Reported measurements

compound, source, exciton binding energy [meV]
"CdS (P63mc, wurtzite, direct, B exciton)", experimental, 30.8
InP, experimental, 5.12
ZnSe (approximate value), experimental, 18
"GaAs (free exciton, 2 K)", experimental, 4.4